What is the band gap of Mo₄P₃? It has none, as it is a metal.

SnMo₆S₈ is a metallic conductor, and has no band gap.

For Mo₇Ir₃, the band gap is zero.

MoRe has a band gap of 0 eV. It is a metal.